Values from experiment

composition, source, resistivity [μΩ cm]
Li (293 K), experimental, 8.6
Hf (295 K), experimental, 33.3
"Sb (current 83 deg from trigonal axis, approximate absolute value, in the basal plane, 303 K)", experimental, 44.41
"WSi2 (film, approximate, codeposited, annealed 1000 C)", experimental, 70
"Pb (cable sheath material, 293 K)", experimental, 21.4
Ag0.4Pd0.6 (293 K), experimental, 41.7
"Pt (temperature-dependent part, residual resistivity subtracted, 80 K)", experimental, 1.91
"Rh (residual resistivity subtracted, 273 K)", experimental, 4.3